{"formula": "(NH4)2FeF5 (β, 298 K)", "source": "measured", "unit cell": "a = 6.338 Å, b = 7.617 Å, c = 11.03 Å"}
{"formula": "CdBrI", "source": "measured", "unit cell": "a = 4.11 Å, c = 39.75 Å"}
{"formula": "Pb3NiNb2O9 (Pm-3m, cubic perovskite, simple perovskite cell with one ABO3 unit)", "source": "measured", "unit cell": "a = 4.025 Å"}
{"formula": "PbSO4 (anglesite, orthorhombic)", "source": "measured", "unit cell": "a = 6.958 Å"}
{"formula": "SiAl4O2N4 (powder, 15R)", "source": "measured", "unit cell": "a = 3.011 Å, c = 41.8 Å"}
{"formula": "Cu0.8Co0.2Fe1.2Al0.8O4 (Fd-3m, polycrystal, spinel, 298 K)", "source": "measured", "unit cell": "a = 8.27 Å"}
{"formula": "Er4Ir7Ge6 (Im-3m, U4Re7Si6 type)", "source": "measured", "unit cell": "a = 8.295 Å"}
{"formula": "FeCr2O4 (Fd-3m, spinel)", "source": "measured", "unit cell": "a = 8.38 Å"}
{"formula": "CdSiP2 (chalcopyrite)", "source": "measured", "unit cell": "a = 5.68 Å, c = 10.431 Å"}
{"formula": "Cs0.975K0.025Cl (Pm-3m, CsCl type, 298 K)", "source": "measured", "unit cell": "a = 4.112 Å"}
{"formula": "Cu0.8919Ge0.1081 (fcc)", "source": "measured", "unit cell": "a = 3.651 Å"}
{"formula": "Mg6Cr2CO3(OH)16(H2O)4 (stichtite)", "source": "measured", "unit cell": "a = 6.18 Å, c = 46.38 Å"}